Measured properties

Measurements on ZnP2 (monoclinic, E parallel c, hydrogenic series from n = 2 and 3, along c, 4.2 K) yield an exciton binding energy of 47 meV.
Measurements on Ge (free exciton) yield an exciton binding energy of 4.2 meV.
Measurements on ZnSe yield an exciton binding energy of 19 meV.
Measurements on ZnTe (77 K) yield an exciton binding energy of 12 meV.
Measurements on ZnO (A free exciton, approximate value, 10 K) yield an exciton binding energy of 60 meV.
By experiment, one obtains for CsPbBr3 an exciton binding energy of 37 meV.
Measurements on CdSe (bulk) yield an exciton binding energy of 16 meV.
Measurements on GaSe (ε, direct exciton, effective Rydberg) yield an exciton binding energy of 20 meV.
Measurements on ZnO (C exciton) yield an exciton binding energy of 49 meV.
Measurements on Ge (Fd-3m, diamond) yield an exciton binding energy of 4.1 meV.
Measurements on BeO (P63mc, wurtzite) yield an exciton binding energy of 175 meV.